As measured, NaCa2Fe4Al3Si6O22(OH)2 (C2/m, Fe-pargasite, 298 K) is found to have a standard entropy of 776 J/(mol K).